$E_g$(Cs2AgF4) = 2.2 eV. For MnF2, $E_g$ = 9.0 eV.